Researchers measured U3Si (tetragonal, for U-Si) and found that its bond length is 2.92 Å.
Researchers measured In2MgS4 (Fd-3m, spinel, for Mg-S) and found that its bond length is 2.48 Å.
When Na3H5(SeO4)4 (H(HSeO4)2 unit or H2SeO4, O coordinated by 2 metals only, for Se-O) is measured, the bond length is 1.608 Å.
Researchers measured Cu3(ZrF7)2(H2O)16 (bridging F, shorter, for Zr-F) and found that its bond length is 2.171 Å.
When BeF2 (amorphous, for Be-F) is measured, the bond length is 1.5 Å.
Researchers measured Cr2NiO4 (Fd-3m, spinel, for Cr-O) and found that its bond length is 2 Å.
Researchers measured Ca2B6O11(H2O)5 (colemanite, phase II, hydroxyl O(8)-H(83), primed, for O-H, 253 K) and found that its bond length is 1.02 Å.
Researchers measured NaAlSi3O8 (low albite, mean of tetrahedron, site T1m, for Si-O) and found that its bond length is 1.624 Å.